Reported measurements

As measured, GeSe (β, distorted black phosphorus type) is found to have a unit cell of a = 4.388 Å, b = 10.825 Å, c = 3.833 Å.

UOTe (P4/nmm, PbFCl type) was studied experimentally, and its unit cell equals a = 4.004 Å, c = 7.491 Å.

Th(NO3)4(H2O)5 (orthorhombic) was studied experimentally, and its unit cell equals a = 11.182 Å, b = 22.873 Å, c = 10.573 Å.

As measured, MgF2 (P42/mnm, rutile, 298 K) is found to have a unit cell of a = 4.623 Å, c = 3.052 Å.